Experimental results

Measurements on GaP (423 K) yield a linear thermal expansion coefficient of 4.6 10⁻⁶/K.
Measurements on Dy (along a, 400 K) yield a linear thermal expansion coefficient of 5.7 10⁻⁶/K.
By experiment, one obtains for Al2O3 (R-3c, sapphire, along c, 300 K) a linear thermal expansion coefficient of 5 10⁻⁶/K.
By experiment, one obtains for Mg1.38Fe0.62SiO4 (olivine, mean over high-temperature range, along b) a linear thermal expansion coefficient of 9.6 10⁻⁶/K.
Measurements on Mg yield a linear thermal expansion coefficient of 26.3 10⁻⁶/K.
By experiment, one obtains for YAlO3 (orthorhombic perovskite, along a) a linear thermal expansion coefficient of 4.2 10⁻⁶/K.
Measurements on Th (393 K) yield a linear thermal expansion coefficient of 11.2 10⁻⁶/K.
By experiment, one obtains for TiC (298 to 1123 K) a linear thermal expansion coefficient of 7.6 10⁻⁶/K.
By experiment, one obtains for Cu0.92Sn0.08 (771 K) a linear thermal expansion coefficient of 20.63 10⁻⁶/K.
Measurements on Be17Hf2 (β, provisional smoothed values, 10% uncertainty, 600 K) yield a linear thermal expansion coefficient of 13.6 10⁻⁶/K.
Measurements on K (bcc, 294 K) yield a linear thermal expansion coefficient of 82.8 10⁻⁶/K.
By experiment, one obtains for Al2TiO5 (pseudobrookite, along b) a linear thermal expansion coefficient of 19 10⁻⁶/K.
Measurements on BaSnO3 (ceramic, 95% dense, 300 to 1773 K) yield a linear thermal expansion coefficient of 9.3 10⁻⁶/K.
By experiment, one obtains for BaCe0.8Y0.2O3 (perovskite, oxygen-deficient (O3-delta), in vacuum, 373 to 1123 K) a linear thermal expansion coefficient of 9.94 10⁻⁶/K.
Measurements on Si3N4 (ceramic, porous ceramic, 298 to 1273 K) yield a linear thermal expansion coefficient of 3 10⁻⁶/K.
Measurements on BN (P63mc, w-BN (wurtzite), along a, 573 K) yield a linear thermal expansion coefficient of 2 10⁻⁶/K.